Reported measurements

## Ba(Rh0.5Nb0.5)O3 (perovskite, (NH4)3FeF6 structure)
Measured results
unit cell: a = 8.17 Å

## CuAlS2 (I-42d, chalcopyrite)
Measured results
unit cell: a = 5.31 Å, c = 10.42 Å

## Ni0.3Ti0.7N (P-6m2, WC type)
Measured results
unit cell: a = 2.94 Å, c = 2.89 Å

## YPO4
Measured results
unit cell: a = 6.885 Å, c = 5.982 Å

## ZrS2 (P-3m1, CdI2 type)
Measured results
unit cell: a = 3.661 Å

## Li2PdF6 (Na2SnF6 type)
Measured results
unit cell: a = 10.09 Å, b = 4.64 Å, c = 4.63 Å

## YBa2Cu3O7 (123, orthorhombic)
Measured results
unit cell: a = 3.82 Å, b = 3.88 Å, c = 11.69 Å

## Mo2N (cubic B1, Mo-rich end of homogeneity range)
Measured results
unit cell: a = 4.165 Å

## Y (P63/mmc, hcp, 298 K)
Measured results
unit cell: a = 3.67 Å

## Na2ZnGe2S6 (monoclinic)
Measured results
unit cell: a = 7.284 Å

## Zn2Ti3O8
Measured results
unit cell: a = 8.395 Å

## Bi2Sr2Ca2Cu3O10 (orthorhombic Bi-2223)
Measured results
unit cell: a = 5.41 Å, b = 5.39 Å

## Rb7Pa6F31 (R-3)
Measured results
unit cell: a = 15.49 Å, c = 10.75 Å

## Cu9Si10O29(H2O)11 (apachite)
Measured results
unit cell: a = 12.89 Å, b = 6.055 Å, c = 19.11 Å

## Ag (fcc)
Measured results
unit cell: a = 4.08 Å

## EuCl3(H2O)6 (298 K)
Measured results
unit cell: b = 6.52 Å

## ZrB2 (P6/mmm, C32)
Measured results
unit cell: a = 3.169 Å, c = 3.532 Å

## K2PbFe(NO2)6
Measured results
unit cell: a = 10.33 Å

## MnO2 (nsutite (γ), pyrolusite-ramsdellite intergrowth)
Measured results
unit cell: a = 4.45 Å, b = 9.305 Å, c = 2.85 Å

## NiS2 (Pa-3, pyrite)
Measured results
unit cell: a = 5.69 Å

## HfH1.7 (cubic)
Measured results
unit cell: a = 4.713 Å

## K5B19O31 (295 K)
Measured results
unit cell: a = 17.888 Å, b = 11.479 Å, c = 12.973 Å

## MnY2S4 (orthorhombic)
Measured results
unit cell: a = 12.62 Å, b = 12.75 Å, c = 3.78 Å

## (NH4)3W2Cl9 (K7_1 type)
Measured results
unit cell: a = 7.17 Å, c = 16.19 Å